formula & method & bulk plasmon energy [eV] \\
\hline
C (graphite, pi+sigma plasmon, momentum transfer perpendicular to c, approximate, in the basal plane) & experiment & 27 \\
As (rhombohedral, maximum of Im(-1/eps) from optical data) & experiment & 17.8 \\
CdSe & experiment & 17 \\
C84 (fullerene solid, pi+sigma plasmon) & experiment & 24.6 \\
Na & experiment & 5.7 \\
GaSb & experiment & 15.3 \\
Si (amorphous, film, hydrogenated a-Si:H, 1.2e22 H per cm3) & experiment & 17.14 \\
C (graphite, pi plasmon only (not pi+sigma), approximate, small-momentum limit) & experiment & 7 \\
Be (averaged over plasmon momenta, slightly above long-wavelength limit) & experiment & 19 \\
K & experiment & 3.87 \\
PdH0.75 (approximate; H content estimated from loading) & experiment & 4.5 \\
Mg (volume plasmon, oxidised Mg surface) & experiment & 10.55 \\